| formula | reflectance [%], experimental |
|---|---|
| UO2 (Fm-3m, uraninite, orange light, natural mineral) | 12.5 |
| Bi3Te2S (P-3m1, at 420 nm, sulphotsumoite, R2, higher of two polarised values) | 53.8 |
| Ag2Se (naumannite, mean, green light, in air, natural mineral) | 35 |
| Pd (at 650 nm, specular) | 63 |
| Ag (at 1500 nm) | 98 |
| Al2O3 (at 589 nm, corundum) | 7.6 |
| FeS (at 589.3 nm) | 37 |
| CuFeS2 (at 700 nm, chalcopyrite, minimum) | 41 |
| PbS (at 700 nm, galena) | 42 |
| Pb2Mn2Si2O9 (Pbcn, at 640 nm, kentrolite, R2, maximum reflectance direction) | 14.7 |
| NiAs (at 400 nm, nickeline, R2, polarised maximum) | 48.2 |
| SnO2 (P42/mnm, at 540 nm, cassiterite, maximum) | 12 |